In the laboratory, GeSb4Te7 (hexagonal) shows a unit cell of a = 4.21 Å, c = 23.65 Å.
In the laboratory, Zr5Sc2O13 (R-3) shows a unit cell of a = 9.53 Å, c = 17.44 Å.
According to lab measurements, LiCoO2 (powder, layered, hexagonal cell) has a unit cell of a = 2.815 Å, c = 14.049 Å.
According to lab measurements, Ag0.93Cu1.07S (cubic, form I, 469 K) has a unit cell of a = 5.961 Å.
In the laboratory, ZnS (F-43m, β (zincblende)) shows a unit cell of a = 5.436 Å.
In the laboratory, SiP2 (Pa-3, pyrite) shows a unit cell of a = 5.705 Å.
In the laboratory, Pb0.97La0.03Zr0.52Ti0.48O3 (ceramic, tetragonal perovskite, doped 0.5 at% Gd2O3) shows a unit cell of a = 4.07 Å, c = 4.159 Å.
In the laboratory, VC shows a unit cell of a = 4.14 Å.
According to lab measurements, AgBiSe2 (P-3m1, bohdanowiczite, natural mineral, minor S for Se) has a unit cell of a = 8.412 Å, c = 19.63 Å.
In the laboratory, Pb8O2Zn(OH)6(S2O3)4 (redmondite) shows a unit cell of a = 9.167 Å, b = 10.658 Å, c = 14.062 Å.
According to lab measurements, BaBiO3 (monoclinic, 298 K) has a unit cell of a = 6.136 Å, b = 6.181 Å, c = 8.67 Å.
According to lab measurements, ThCu2 (P6/mmm, powder, AlB2 type (C32)) has a unit cell of a = 4.35 Å, c = 3.47 Å.
According to lab measurements, Cr2Ge2Te6 (trigonal, 293 K) has a unit cell of a = 6.827 Å, c = 20.562 Å.
In the laboratory, Mn2La8Si6O26 (apatite) shows a unit cell of a = 9.63 Å, c = 7.08 Å.
In the laboratory, Cs2KMoF6 (Fm-3m, powder, elpasolite) shows a unit cell of a = 9.21 Å.
In the laboratory, WO3 (monoclinic) shows a unit cell of a = 7.297 Å, b = 7.539 Å, c = 7.688 Å.
In the laboratory, GdAl (DyAl type) shows a unit cell of a = 5.888 Å, b = 11.527 Å, c = 5.656 Å.
According to lab measurements, HNO3(H2O)3 (orthorhombic, 85 K) has a unit cell of a = 9.485 Å, b = 14.684 Å, c = 3.436 Å.
In the laboratory, Sr0.6Pb0.4RuO3 (orthorhombic perovskite, quenched from high pressure) shows a unit cell of a = 5.545 Å, b = 5.588 Å, c = 7.856 Å.
In the laboratory, GdSF (P4/nmm, PbFCl type) shows a unit cell of a = 3.82 Å.
According to lab measurements, Mn5(VO4)2(OH)4 (reppiaite) has a unit cell of a = 9.604 Å, b = 9.558 Å, c = 5.393 Å.
According to lab measurements, GeO2 (hexagonal) has a unit cell of a = 4.972 Å, c = 5.648 Å.
In the laboratory, Pd2Sn (Co2Si type (C37)) shows a unit cell of a = 8.12 Å, b = 5.65 Å, c = 4.31 Å.
In the laboratory, RuSbTe (arsenopyrite type, 298 K) shows a unit cell of a = 6.603 Å, b = 6.538 Å, c = 6.687 Å.
According to lab measurements, HCa2Nb3O10(H2O)0.8 (P4/mmm, powder, β-form) has a unit cell of a = 3.865 Å, c = 15.113 Å.
In the laboratory, Na2Mg4Mn12As2Si12O43(OH)6 (johninnesite) shows a unit cell of a = 10.44 Å, b = 11.064 Å, c = 9.62 Å.
According to lab measurements, TaBr4 (orthorhombic) has a unit cell of c = 12.88 Å.
In the laboratory, LuNiSn2 shows a unit cell of a = 15.944 Å, b = 4.361 Å, c = 14.345 Å.
In the laboratory, Rb2O3 (I-43d, D7_3) shows a unit cell of a = 9.3 Å.
In the laboratory, MnGa2O4 (Fd-3m, spinel) shows a unit cell of a = 8.435 Å.
In the laboratory, Y3Al5O12 (Ia-3d, garnet, Yb-doped) shows a unit cell of a = 12.01 Å.
In the laboratory, Mo3Ir (Pm-3n, Cr3Si type) shows a unit cell of a = 4.972 Å.